Reported measurements

When KI (Fm-3m, NaCl structure) is measured, the cohesive energy is 2.71 eV per atom.

When W (sublimation heat at 300 K, 300 K) is measured, the cohesive energy is 8.8 eV per atom.

Researchers measured Eu2O3 (monoclinic, atomization enthalpy at 298 K, 298 K) and found that its cohesive energy is 5.69 eV per atom.

Researchers measured Li (heat of sublimation) and found that its cohesive energy is 1.68 eV per atom.

When Mo (sublimation enthalpy) is measured, the cohesive energy is 6.88 eV per atom.

Researchers measured Pd (0 K) and found that its cohesive energy is 3.89 eV per atom.

When Cd (298 K) is measured, the cohesive energy is 1.13 eV per atom.

Researchers measured KF (enthalpy of atomisation) and found that its cohesive energy is 3.77 eV per atom.

Researchers measured V (sublimation energy) and found that its cohesive energy is 5.33 eV per atom.

When Ca (fcc, 0 K) is measured, the cohesive energy is 1.84 eV per atom.

When Pa (standard sublimation enthalpy) is measured, the cohesive energy is 5.73 eV per atom.

Researchers measured Y (P63/mmc, hcp) and found that its cohesive energy is 4.37 eV per atom.

Researchers measured Ba (at 0 K or 298 K, unclear) and found that its cohesive energy is 1.86 eV per atom.

Researchers measured GaSb and found that its cohesive energy is 3 eV per atom.

Researchers measured NaI (Fm-3m, NaCl structure) and found that its cohesive energy is 2.5 eV per atom.

Researchers measured ZrO2 (monoclinic, 0 K) and found that its cohesive energy is 7.562 eV per atom.

When VC (Fm-3m, NaCl type) is measured, the cohesive energy is 6.875 eV per atom.

Researchers measured RuO2 and found that its cohesive energy is 5.02 eV per atom.

Researchers measured Zr (extrapolated to 0 K, 0 K) and found that its cohesive energy is 6.17 eV per atom.

Researchers measured Al (fcc) and found that its cohesive energy is 3.32 eV per atom.

Researchers measured Ge (Fd-3m, diamond, sublimation energy, Einstein model analysis) and found that its cohesive energy is 3.83 eV per atom.

Researchers measured I (enthalpy of atomisation at 298 K, 298.15 K) and found that its cohesive energy is 1.1073 eV per atom.

Researchers measured HgF2 and found that its cohesive energy is 2.25 eV per atom.

Researchers measured I (enthalpy of atomization from standard state) and found that its cohesive energy is 1.107 eV per atom.